Values from experiment

formula	superconducting temperature (experimental) [K]
Cu30Zr70 (amorphous, metallic glass)	2.8